Experimental results

CuGaSe2 (I-42d, chalcopyrite, at Gamma, 298 K) | experimental | band gap 1.7 eV
SiO2 (amorphous, film, approximate) | experimental | band gap 9.5 eV
GaAs (direct, from fit to temperature dependence, 0 K) | experimental | band gap 1.52 eV
LaCuOS (P4/nmm, film, epitaxial film, 298 K) | experimental | band gap 3.1 eV
(BN)0.05(C2)0.95 (film, hexagonal, approximate, from intrinsic regime above about 350 K, p-type, Hall carrier concentration) | experimental | band gap 0.09 eV
InSb (77 K) | experimental | band gap 0.23 eV
Ga2O3 | experimental | band gap 4.54 eV
ZnSe (direct, 298 K) | experimental | band gap 2.72 eV
ZnFe2O4 | experimental | band gap 1.9 eV
RbSb | experimental | band gap 0.88 eV
InAs (direct) | experimental | band gap 0.33 eV
Bi2Te3 (indirect, from absorption edge shape, optical transmission, 298 K) | experimental | band gap 0.13 eV
La2O3 (indirect, approximate) | experimental | band gap 6.0 eV
Ca2SnS4 (orthorhombic) | experimental | band gap 2.32 eV
AlN | experimental | band gap 6.1 eV
Li2CoSnS4 (monoclinic) | experimental | band gap 2.42 eV